Laboratory data

| formula | bond length [Å], measured |
|---|---|
| Mg2Al2SiO5(OH)4 (amesite, mean of four bonds, tetrahedral Al site T11, for Al-O) | 1.725 |
| Si (powder, Si III (cI16), three neighbours, metastable phase retained after pressure release, for Si-Si) | 2.39 |
| SnI2 (shortest bond, second listed Sn site, for Sn-I) | 3.147 |
| Li4MgReO6 (C2/m, two shorter bonds of compressed octahedron, for Re-O) | 1.932 |